Experimental results

Researchers measured Pb3Eu(PO4)3 (I-43d, powder, eulytite) and found that its unit cell is a = 10.304 Å.

When Nb3Sn (Pm-3n, A15, bronze-processed wire filaments, reacted 750 C/138 h, 300 K) is measured, the unit cell is a = 5.289 Å.

Researchers measured BaSi2O5 (monoclinic) and found that its unit cell is a = 23.206 Å, b = 4.661 Å, c = 13.613 Å.

When CuB40 (R-3m) is measured, the unit cell is a = 10.966 Å, c = 23.885 Å.

Researchers measured LiGaTiO4 (Fd-3m, spinel) and found that its unit cell is a = 8.28 Å.

Researchers measured LaSi (FeB type) and found that its unit cell is a = 8.38 Å, b = 3.99 Å, c = 6.02 Å.

When Na8(AlSiO4)6(BH4)2 (P-43n, powder, sodalite) is measured, the unit cell is a = 8.916 Å.

Researchers measured CoSb2 (orthorhombic) and found that its unit cell is c = 6.415 Å.

Researchers measured CeDyPbSi2S8 (trigonal) and found that its unit cell is a = 8.922 Å, c = 26.372 Å.

Researchers measured FeTe2.10 (marcasite type) and found that its unit cell is a = 5.279 Å, b = 6.275 Å, c = 3.864 Å.

When PbZrO3 (orthorhombic perovskite) is measured, the unit cell is a = 5.872 Å, b = 11.744 Å, c = 8.202 Å.

Researchers measured MnWO4 (hübnerite) and found that its unit cell is a = 4.82 Å, b = 5.76 Å, c = 4.97 Å.

Researchers measured MgCO3 (R-3c, magnesite) and found that its unit cell is a = 4.62 Å, c = 14.99 Å.

When SN (polymeric (SN)x) is measured, the unit cell is a = 4.153 Å, b = 4.439 Å, c = 7.637 Å.

When Na2Hg3Sn2Se8 (tetragonal) is measured, the unit cell is a = 9.375 Å, c = 9.79 Å.

Researchers measured ReO3 (cubic, 300 K) and found that its unit cell is a = 3.74 Å.